Laboratory data

composition	density (measured) [g/cm³]
PbCuAsS3 (seligmannite)	5.44
CeO2 (theoretical density)	7.1
NaAlSiO4 (nepheline, hexagonal, 294 K)	2.62
Gd (298 K)	7.901
PbUO2SiO4(H2O) (kasolite, natural mineral)	6.5
Na2Cr2O7(H2O)2 (298 K)	2.34
TlSbTe2 (R-3m)	7.26
Ga (pseudotetragonal, 293 K)	5.907
K2Ca(SO4)2(H2O) (P21/m, syngenite, natural mineral, Sondershausen)	2.579
(NH4)3H(SO4)2 (letovicite, artificial)	1.83
PdSbSe (P213, milotaite, calculated from X-ray cell)	8.09
Os (P63/mmc, hcp, 293 K)	22.7
Cu2S (Aem2, α)	5.6
Th(OH)3(NO3)(H2O)2 (precipitated phase, composition by chemical analysis)	3.45
NH4F (solid, printed as specific gravity)	1.015
TiO2 (brookite)	4.1